Values from experiment

[measured] CrBr2 (monoclinic): density = 4.36 g/cm³
[measured] Er2(SO4)3(H2O)8: density = 3.205 g/cm³
[measured] La0.85Sr0.15FeO3 (powder, X-ray cell density): density = 6.4789 g/cm³
[measured] MgO (ceramic, true specific gravity, 97% MgO): density = 3.58 g/cm³